Values from experiment

composition & method & Debye temperature [K] \\
\hline
Al (at T about half the Debye temperature, calorimetric) & experiment & 380 \\
Cl2 (solid, from heat capacity at T near half the Debye temperature, calorimetric) & experiment & 115 \\
CuInS2 (I-42d, roquesite, extrapolated to 0 K) & experiment & 273 \\
Te2Br (low-temperature limit, from 1.5 to 5 K, calorimetric) & experiment & 135 \\